Laboratory data

When CaAl2Si3O10(H2O)3 (scolecite, Fd setting) is measured, the unit cell is a = 18.51 Å, b = 18.98 Å, c = 6.53 Å.
Researchers measured Bi2Se3 (R-3m, powder, 298 K) and found that its unit cell is c = 28.63 Å.
When SrTe (cF8) is measured, the unit cell is a = 6.66 Å.
When CrBe2 (P63/mmc, MgZn2 type) is measured, the unit cell is a = 4.26 Å, c = 6.97 Å.
Researchers measured GdS (Fm-3m, NaCl structure) and found that its unit cell is a = 5.56 Å.
When NH4Cl (CsCl type) is measured, the unit cell is a = 3.87 Å.
When LuPO4 (I41/amd, zircon) is measured, the unit cell is a = 6.79 Å, c = 5.96 Å.
When Rh (fcc) is measured, the unit cell is a = 3.82 Å.
When Na0.48Bi0.48Ca0.04Ti0.96Hf0.04O3 (P4bm, ceramic, tetragonal perovskite P4bm, nominal composition, coexisting with R3c phase, 298 K) is measured, the unit cell is a = 5.5 Å, c = 3.89 Å.
Researchers measured FeBe2 (P63/mmc, MgZn2 type) and found that its unit cell is a = 4.21 Å, c = 6.83 Å.
When SrB2O4 (III (orthorhombic)) is measured, the unit cell is a = 12.43 Å, b = 6.42 Å, c = 11.41 Å.
Researchers measured CdThO3 (perovskite type, pseudocubic cell) and found that its unit cell is a = 8.74 Å.
When YCu4Al8 (I4/mmm, CeMn4Al8 type) is measured, the unit cell is a = 8.72 Å, c = 5.16 Å.
When U (α, orthorhombic, 298 K) is measured, the unit cell is a = 2.85 Å, b = 5.87 Å, c = 4.95 Å.
When CaMgSi2O6 (diopside) is measured, the unit cell is a = 9.76 Å, b = 8.93 Å, c = 5.26 Å.
When CaMg2Al(Al3SiO10)(OH)2 (clintonite) is measured, the unit cell is a = 5.19 Å, b = 9 Å.